As measured, CaAl2O4 (P21/c, at 589 nm, monoclinic, stuffed tridymite structure, least principal value) is found to have a refractive index of 1.643.
KGd(SO4)2(H2O) (P21/c, at 591 nm, least principal value, 298 K) was studied experimentally, and its refractive index equals 1.552.
As measured, Fe3(SO4)2(OH)5(H2O)2 (R3m, at 589 nm, carphosiderite (cyprusite), natural mineral, slight Al substitution for Fe, in the basal plane) is found to have a refractive index of 1.83.
Al2O3 (amorphous, film, at 632.8 nm, MOCVD single layer, 88.7% dense) was studied experimentally, and its refractive index equals 1.59.
As measured, Ca3(AsO4)2(H2O)10 (at 589 nm, rauenthalite, middle principal value) is found to have a refractive index of 1.552.
As measured, Fe2O3 (at 589 nm, hexagonal, middle principal value) is found to have a refractive index of 3.22.
As measured, ZnTe (near band gap, long-wavelength side, 300 K) is found to have a refractive index of 3.1.
As measured, Ca4MgB12As2O28(H2O)18 (P21/c, at 589 nm, teruggite, greatest principal value) is found to have a refractive index of 1.551.